Laboratory data

By experiment, one obtains for C (diamond, 298 K) a Young's modulus of 1020 GPa. By experiment, one obtains for Mg2Al4Si5O18 (ceramic, cordierite, 97% dense) a Young's modulus of 132 GPa. By experiment, one obtains for SiC (ceramic, sintered, typical of literature values, 293 K) a Young's modulus of 395 GPa. By experiment, one obtains for ZnSe (Irtran 4 material) a Young's modulus of 71 GPa. By experiment, one obtains for Al2O3 (amorphous, film, free-standing anodic film, 100 nm thick) a Young's modulus of 95 GPa. Measurements on Sn (tetragonal) yield a Young's modulus of 54 GPa. By experiment, one obtains for Cu (deoxidised commercial copper, 298 K) a Young's modulus of 110 GPa. Measurements on Al2O3 (polycrystal, α, commercial FP fibre) yield a Young's modulus of 383 GPa. Measurements on B4C (ceramic, density 2.41 g/cm3) yield a Young's modulus of 448 GPa. Measurements on ZrO2 (298 K) yield a Young's modulus of 205 GPa. Measurements on Cu (polycrystal, hard-drawn) yield a Young's modulus of 122.09 GPa. By experiment, one obtains for CdS a Young's modulus of 42 GPa. By experiment, one obtains for SiO2 (amorphous, silica glass fibre, 99.9% pure) a Young's modulus of 70 GPa. Measurements on Al2O3 (R-3c, ceramic, α (corundum), 99.9% pure) yield a Young's modulus of 386 GPa. By experiment, one obtains for ZrB2 (polycrystal average from single-crystal elastic constants, 1373 K) a Young's modulus of 490 GPa. By experiment, one obtains for Si (film, polycrystalline LPCVD film, annealed 2 h at 1100 C) a Young's modulus of 162 GPa. Measurements on Al (373 K) yield a Young's modulus of 67 GPa. Measurements on Al (polycrystal, commercial-purity A5 aluminium, 293 K) yield a Young's modulus of 68 GPa. Measurements on Al85Y10Ni5 (amorphous) yield a Young's modulus of 63 GPa. By experiment, one obtains for Cu0.804Al0.196 (α, fcc, 9.4 wt% Al, 293 K) a Young's modulus of 101.99 GPa. By experiment, one obtains for Ag (polycrystal, annealed, commercial purity) a Young's modulus of 83 GPa. Measurements on Al2O3 (ceramic, 773 K) yield a Young's modulus of 345 GPa. Measurements on TiB2 (hexagonal) yield a Young's modulus of 514 GPa. By experiment, one obtains for Cu (polycrystal, annealed) a Young's modulus of 96.527 GPa.